SbI3(S8)3
Band gap: 2.52 eV

Rb3Sb2Br9
Band gap: 2.48 eV

RbSb
Band gap: 0.88 eV

Pb5Sb8S17
Band gap: 1.5 eV